Q: What unit cell has been measured for CoAsS (cobaltite, cubic NiSbS type)?
A: a = 5.6 Å.

Task: give the experimental result for W0.601Ti0.067N0.298 (film, fcc W2N type, sputtered film, N-deficient, composition from measured at.%).
Answer: unit cell a = 4.19 Å

Q: What unit cell has been measured for Rh (Fm-3m, cubic close packed, electrolytically deposited)?
A: a = 3.8 Å.

Q: What unit cell has been measured for Cu(H2O)2B2P2O8(OH)2 (193 K)?
A: a = 13.49 Å, b = 8.33 Å, c = 7.83 Å.

Task: give the experimental result for CdCr2O4 (Fd-3m, spinel).
Answer: unit cell a = 8.58 Å

Q: What unit cell has been measured for LaPO4 (monoclinic)?
A: a = 6.83 Å, b = 7.06 Å, c = 6.48 Å.

Q: What unit cell has been measured for NaF (Fm-3m, rocksalt)?
A: a = 4.61 Å.

Task: give the experimental result for Mn2Mo3O8 (P63mc, Zn2Mo3O8 type, hexagonal).
Answer: unit cell a = 5.79 Å

Task: give the experimental result for Tl2NaBi(NO2)6.
Answer: unit cell a = 11.01 Å

Task: give the experimental result for CsCrI3 (P63/mmc, α).
Answer: unit cell a = 8.11 Å, c = 6.92 Å

Q: What unit cell has been measured for TiCd (P4/nmm, TiCu type (B11))?
A: a = 2.9 Å.

Q: What unit cell has been measured for PbFe0.5Nb0.5O3 (perovskite, cubic or pseudocubic cell)?
A: a = 4.01 Å.